compound & method & resistivity [μΩ cm] \\
\hline
Cu3Au (equilibrium ordered state at 150 C, 423 K) & experiment & 5.5 \\
Cu0.706Zn0.294 (Fm-3m, α (fcc)) & experiment & 6.2 \\